According to lab measurements, LiAlBr4 has a melting point of 197 °C.

In the laboratory, PtF6 (orthorhombic) shows a melting point of 61.3 °C.

According to lab measurements, Cs3ThCl7 has a melting point of 720 °C.

According to lab measurements, CoGe (incongruent) has a melting point of 982 °C.